Experimental results

| formula | Debye temperature [K], experimental |
|---|---|
| Ba2DyAlO5 (ceramic, elastic) | 349.8 |